## ThO2 (978 K)
Lab-measured results
thermal conductivity: 3.3 W/(m K)

## CaSO4(H2O)2 (gypsum, along principal axis III in (010))
Lab-measured results
thermal conductivity: 3.8 W/(m K)

## Al (polycrystal, hard-drawn conductor wire)
Lab-measured results
thermal conductivity: 230 W/(m K)

## Nd2S3 (β, approximate, 300 K)
Lab-measured results
thermal conductivity: 1.3 W/(m K)

## Eu0.25Dy0.75PdSb (F-43m, half-Heusler, 298 K)
Lab-measured results
thermal conductivity: 3.1 W/(m K)

## SiO2 (α-quartz, along c, 273 K)
Lab-measured results
thermal conductivity: 13.4 W/(m K)

## Sn (pure, 173 K)
Lab-measured results
thermal conductivity: 75.3 W/(m K)

## ZrO2 (cubic, 1273 K)
Lab-measured results
thermal conductivity: 2.3 W/(m K)